Values from experiment

- Si0.7Ge0.3 (unstrained, for Ge): diffusion prefactor D0 (experimental) 4.7 cm²/s
- Sn (for In, along c, 454 to 494 K): diffusion prefactor D0 (experimental) 12 cm²/s
- Pd (for H, 473 to 973 K): diffusion prefactor D0 (experimental) 0.0043 cm²/s
- KI (Fm-3m, NaCl structure, for I, 703 to 963 K): diffusion prefactor D0 (experimental) 0.0012 cm²/s